Measured properties

Task: give the experimental result for Ca5Pb9MnSi9O33 (ganomalite).
Answer: unit cell a = 9.82 Å, c = 10.13 Å

Q: What unit cell has been measured for LiTh2(V0.25As0.75O4)3 (tetragonal zircon superstructure)?
A: a = 21.54 Å, c = 6.462 Å.